BaBi2Nb2O9 possesses a bandgap of 3.3 eV. With a bandgap of 0.2 eV, PbBi4Te7 is a narrow-gap material.